Experimental results

Q: What band gap has been measured for Bi4NbO8Cl (Sillén–Aurivillius perovskite, n = 1)?
A: 2.4 eV.

Task: give the experimental result for Se (hexagonal, direct, 4 K).
Answer: band gap 1.95 eV